Experimental results

- MgCr2O4 (Fd-3m, spinel, approximate): melting point (lab-measured) 2400 °C
- Cs (Im-3m, bcc): melting point (lab-measured) 29.8 °C
- Cs2NbOCl5: melting point (lab-measured) 642 °C
- BeO (P63mc, wurtzite): melting point (lab-measured) 2550 °C
- SiB6 (orthorhombic): melting point (lab-measured) 1950 °C
- As (triple point): melting point (lab-measured) 817 °C
- Al23O27N5 (Fd-3m, ceramic, γ-AlON, spinel): melting point (lab-measured) 2150 °C
- ZrBr4: melting point (lab-measured) 450 °C
- P4O10 (orthorhombic, form of density 3.0 g/cm3): melting point (lab-measured) 565 °C
- TiO: melting point (lab-measured) 1700 °C
- CsBr3 (orthorhombic): melting point (lab-measured) 180 °C
- MgF2: melting point (lab-measured) 1265 °C
- Mg (cph): melting point (lab-measured) 649 °C
- GaPO4 (trigonal): melting point (lab-measured) 1670 °C
- LiAl: melting point (lab-measured) 718 °C
- V2C: melting point (lab-measured) 2167 °C
- NaAlSiO4 (nepheline, after transforming to triclinic form at 1254 C): melting point (lab-measured) 1526 °C
- Ni3Al (Pm-3m, L1_2): melting point (lab-measured) 1390 °C
- BeAl2O4 (chrysoberyl): melting point (lab-measured) 1900 °C
- PbTe (maximum melting point): melting point (lab-measured) 917 °C
- NH4Cr(SO4)2(H2O)12 (cubic): melting point (lab-measured) 94 °C
- Cr2Sn2Se7 (cubic, congruent): melting point (lab-measured) 760 °C
- In (tetragonal): melting point (lab-measured) 156.2 °C
- ZnFe2O4 (Fd-3m, spinel, approximate): melting point (lab-measured) 1590 °C
- CdSiP2 (I-42d, chalcopyrite): melting point (lab-measured) 1133 °C
- YVO4 (Nd-doped laser crystal): melting point (lab-measured) 1790 °C
- Ga2GeSnSe6 (orthorhombic, incongruent): melting point (lab-measured) 578 °C
- BN: melting point (lab-measured) 2966 °C
- KOH (β): melting point (lab-measured) 405 °C
- Ti0.85Ru0.15 (βTi solid solution, congruent melting minimum): melting point (lab-measured) 1550 °C
- CaFe4O7 (incongruent): melting point (lab-measured) 1227 °C
- Ba: melting point (lab-measured) 718 °C